Laboratory data

In the laboratory, Fe2(WO4)3 (2p3/2, for Fe) shows a core-level binding energy of 711.1 eV.
According to lab measurements, FeS (film, 2p3/2, component in mixed corrosion film on steel, for S) has a core-level binding energy of 161.84 eV.
According to lab measurements, LaCoO3 (Co 2p3/2, for Co) has a core-level binding energy of 779.8 eV.
According to lab measurements, Tl (4p1/2, for Tl) has a core-level binding energy of 720.5 eV.
In the laboratory, CaO (Ca 2p3/2, charge-corrected, for Ca) shows a core-level binding energy of 346.7 eV.
According to lab measurements, Y(IO3)3 (3d5/2, for Y) has a core-level binding energy of 161.3 eV.
In the laboratory, Sr (M3, for Sr) shows a core-level binding energy of 269 eV.
According to lab measurements, Li1.27Cr0.2Mn0.53O2 (R-3m, powder, layered hexagonal, 2p1/2, Mn4+, for Mn) has a core-level binding energy of 653.37 eV.
According to lab measurements, RbMnFe(CN)6 (high-temperature phase, 2p3/2, for Mn) has a core-level binding energy of 641.8 eV.
In the laboratory, Ag (M4 (3d3/2), for Ag) shows a core-level binding energy of 373 eV.
In the laboratory, Li2Si2O5 (polycrystal, monoclinic, O 1s, non-bridging oxygen, recovered after crystallization at 2.5 GPa, for O) shows a core-level binding energy of 529.67 eV.
According to lab measurements, Zr (film, 3d5/2, metallic component in 1 nm oxygen-deficient yttria-stabilised zirconia film on Si, C 1s at 285.0 eV, for Zr) has a core-level binding energy of 178.8 eV.